## Ge
Experimental results
heat of fusion: 34.71 kJ/mol

## Te (trigonal)
Experimental results
heat of fusion: 17.5 kJ/mol

## Al2S3
Experimental results
heat of fusion: 56.5 kJ/mol

## MgO (Fm-3m, periclase)
Experimental results
heat of fusion: 77.4 kJ/mol

## P (red)
Experimental results
heat of fusion: 18.54 kJ/mol

## MgCl2 (trigonal)
Experimental results
heat of fusion: 43.1 kJ/mol

## Sn
Experimental results
heat of fusion: 7.03 kJ/mol

## CaO
Experimental results
heat of fusion: 79.5 kJ/mol

## W
Experimental results
heat of fusion: 52.3 kJ/mol

## Fe
Experimental results
heat of fusion: 14.88 kJ/mol

## I2 (rhombic)
Experimental results
heat of fusion: 15.52 kJ/mol

## K2O2
Experimental results
heat of fusion: 25.52 kJ/mol